compound & method & magnetic anisotropy constant [MJ/m³] \\
\hline
Y3Fe4.99Co0.01O12 (Ia-3d, garnet, 293 K) & experiment & 7e-05 \\
Gd0.24Fe0.38Co0.38 (amorphous, film, perpendicular uniaxial constant Ku, evaporated film, 298 K) & experiment & 0.0033 \\
Co0.9Fe2.1O4 (spinel, aged at 150 C for 3 days, 298 K) & experiment & 0.29 \\
Fe2O3 (γ, defect spinel) & experiment & -0.00464 \\
Mn0.48Zn0.5Fe2.02O4 (Fd-3m, spinel) & experiment & -0.00038 \\
Ni (298 K) & experiment & -0.005 \\
Ni48Mn30Ga22 (5M martensite, uniaxial Ku) & experiment & 0.13 \\
Fe0.65Co0.35 (Im-3m, bcc, approximate) & experiment & 0.02 \\
Fe0.7Co0.3 (298 K) & experiment & 0.03 \\
Co (K1, 298 K) & experiment & 0.53 \\
Fe0.25Co0.25Ni0.50 (Fm-3m, fcc, K1; alloy percentages not stated as at.% or wt.%, 671 K) & experiment & -0.00025 \\
Ni49.2Mn29.6Ga21.2 (10M martensite (five-layer modulated)) & experiment & 0.145 \\